{"formula": "Ti", "source": "experimental", "density [kg/m³]": 4510}
{"formula": "Be (298 K)", "source": "experimental", "density [kg/m³]": 1829}
{"formula": "Al2O3 (sapphire)", "source": "experimental", "density [kg/m³]": 3986}
{"formula": "Co (α)", "source": "experimental", "density [kg/m³]": 8832}
{"formula": "Al (Fm-3m, fcc, solid at the melting point, 933 K)", "source": "experimental", "density [kg/m³]": 2550}
{"formula": "Ni (standard conditions)", "source": "experimental", "density [kg/m³]": 8900}
{"formula": "Ca3Si(OH)6(SO4)(CO3)(H2O)12 (P63, thaumasite)", "source": "experimental", "density [kg/m³]": 1886}
{"formula": "Pb (99.94 wt% purity)", "source": "experimental", "density [kg/m³]": 11350}
{"formula": "SiO2 (amorphous, quartz glass)", "source": "experimental", "density [kg/m³]": 2203}
{"formula": "V (1873 K)", "source": "experimental", "density [kg/m³]": 5700}
{"formula": "Al (150 K)", "source": "experimental", "density [kg/m³]": 2720}
{"formula": "LiH (100 K)", "source": "experimental", "density [kg/m³]": 785.2}
{"formula": "Ag2SiO3 (orthorhombic)", "source": "experimental", "density [kg/m³]": 6070}
{"formula": "Nd2O2CO3 (P63/mmc)", "source": "experimental", "density [kg/m³]": 5890}
{"formula": "B4C (whisker)", "source": "experimental", "density [kg/m³]": 2521}
{"formula": "Al (293 K)", "source": "experimental", "density [kg/m³]": 2698}
{"formula": "Ni (298 K)", "source": "experimental", "density [kg/m³]": 8902}
{"formula": "MoS2 (hexagonal, natural molybdenite)", "source": "experimental", "density [kg/m³]": 4900}
{"formula": "Ca5(PO4)3F (fluorapatite, 298 K)", "source": "experimental", "density [kg/m³]": 3214.7}
{"formula": "KCl (sylvine)", "source": "experimental", "density [kg/m³]": 1984}
{"formula": "Si3N4 (293 K)", "source": "experimental", "density [kg/m³]": 3100}
{"formula": "Sn (white, β, 293 K)", "source": "experimental", "density [kg/m³]": 7280}
{"formula": "Bi12GeO20 (cubic)", "source": "experimental", "density [kg/m³]": 9230}
{"formula": "(Fe0.46Mn0.54)3Al2Si3O12 (Ia-3d, garnet)", "source": "experimental", "density [kg/m³]": 4249}
{"formula": "VB2 (P6/mmm, AlB2 type)", "source": "experimental", "density [kg/m³]": 5070}
{"formula": "NaAlSi3O8 (albite, 298 K)", "source": "experimental", "density [kg/m³]": 2630}
{"formula": "Mg (200 K)", "source": "experimental", "density [kg/m³]": 1752}
{"formula": "SiO2 (quartz, indicative value)", "source": "experimental", "density [kg/m³]": 2650}
{"formula": "K (Im-3m, bcc, 293 K)", "source": "experimental", "density [kg/m³]": 870}
{"formula": "Al (approximate representative value)", "source": "experimental", "density [kg/m³]": 2700}
{"formula": "K2SeO4 (orthorhombic, 298 K)", "source": "experimental", "density [kg/m³]": 3066}
{"formula": "Ne (solid, 24 K)", "source": "experimental", "density [kg/m³]": 1444}